Values from experiment

In the laboratory, Eu3NbO7 (powder, vs EuF3, for Eu, 298 K) shows an isomer shift of 0.895 mm/s.

According to lab measurements, YbIr2 (against V(Os) source, for Ir) has an isomer shift of 0.96 mm/s.

In the laboratory, AgCrSnS4 (relative to BaSnO3 source, for Sn) shows an isomer shift of 1.29 mm/s.

According to lab measurements, TeCl4 (against 125I/Cu, for Te) has an isomer shift of 1.9 mm/s.

According to lab measurements, Fe2O3 (R-3c, hematite, relative to metallic iron; natural, in claystone, 11.5 m depth, for Fe) has an isomer shift of 0.38 mm/s.

According to lab measurements, Li0.5Mg0.08Cr1.25Fe1.197O4 (ceramic, spinel, against alpha-Fe, tetrahedral A site, for Fe, 77 K) has an isomer shift of 0.41 mm/s.

According to lab measurements, TeO3 (α, vs 125I/Cu source, taking TeO2 as +0.91, for Te, 80 K) has an isomer shift of -0.9 mm/s.

According to lab measurements, CaFe3Si2O8(OH) (ilvaite, relative to Fe; Fe2+, area fraction 0.35, for Fe, 298 K) has an isomer shift of 1.06 mm/s.